CaO (373 K) | measured | thermal conductivity 13.94 W/(m K)
CeO2 (320 K) | measured | thermal conductivity 11.7 W/(m K)
Os (polycrystal, 173.2 K) | measured | thermal conductivity 93 W/(m K)
SiO2 (low-quartz, average over crystal directions, 373 K) | measured | thermal conductivity 6.7 W/(m K)
TiB2 (film, 1373 K) | measured | thermal conductivity 46 W/(m K)
Cu (electrolytic tough pitch, commercial purity) | measured | thermal conductivity 391 W/(m K)
MgAl2O4 (ceramic, spinel, 0% porosity, 1073 K) | measured | thermal conductivity 6.28 W/(m K)
BN (ceramic, hot-pressed, parallel to pressing direction, 773 K) | measured | thermal conductivity 14 W/(m K)
Al6Si2O13 (ceramic, mullite, dense ceramic, 373 K) | measured | thermal conductivity 6.07 W/(m K)
HfN (ceramic, 2573 K) | measured | thermal conductivity 44 W/(m K)
TiNbAlC (lattice part, 298 K) | measured | thermal conductivity 7.2 W/(m K)
Fe (ingot iron) | measured | thermal conductivity 70 W/(m K)